Reported measurements

[experimental] GaAs: standard entropy = 64 J/(mol K)
[experimental] CaHPO4(H2O)2 (brushite, 298 K): standard entropy = 189.45 J/(mol K)
[experimental] Rb2SeO4 (orthorhombic, 298 K): standard entropy = 200 J/(mol K)
[experimental] Na4SiO4 (298.15 K): standard entropy = 195.6 J/(mol K)
[experimental] Ca2Al2SiO7 (298 K): standard entropy = 221.33 J/(mol K)
[experimental] HfO2 (298 K): standard entropy = 59.44 J/(mol K)
[experimental] TlCl (Pm-3m, CsCl type, 298 K): standard entropy = 113 J/(mol K)
[experimental] CrI3 (298 K): standard entropy = 199.58 J/(mol K)
[experimental] Ca2Nb2O7 (298.15 K): standard entropy = 212.4 J/(mol K)
[experimental] Mg7Si8O22(OH)2 (anthophyllite, 298.15 K): standard entropy = 538.06 J/(mol K)
[experimental] Be (alpha, 298.15 K): standard entropy = 9.44 J/(mol K)
[experimental] Al2SiO5 (andalusite, 298 K): standard entropy = 91.39 J/(mol K)